- Sm (rhombohedral): Young's modulus (measured) 54.88 GPa
- Y: Young's modulus (measured) 66.1 GPa